By experiment, one obtains for NiAsSe (Pa-3, jolliffeite, calculated from X-ray cell) a density of 7.1 g/cm³.

Measurements on ZrSiO4 (zircon, blue, white or golden gem) yield a density of 4.7 g/cm³.

By experiment, one obtains for Yb (fcc, 298 K) a density of 7 g/cm³.

Measurements on C (Fd-3m, diamond, specific gravity, rounded) yield a density of 3.5 g/cm³.

Measurements on TlBr0.42I0.58 (KRS-5) yield a density of 7.4 g/cm³.

By experiment, one obtains for KOCN (tetragonal, 303 K) a density of 2.1 g/cm³.

Measurements on SiC (hexagonal) yield a density of 3.2 g/cm³.

Measurements on ZnAl2O4 (Fd-3m, spinel, X-ray density, from cell of artificial compound) yield a density of 4.6 g/cm³.

By experiment, one obtains for Ca4Al2O6(SO4)(H2O)12 a density of 1.9 g/cm³.

By experiment, one obtains for SbCl3 (293 K) a density of 3.1 g/cm³.

By experiment, one obtains for AmF3 a density of 9.6 g/cm³.

By experiment, one obtains for (CdSO4)3(H2O)8 (given as specific gravity) a density of 3.1 g/cm³.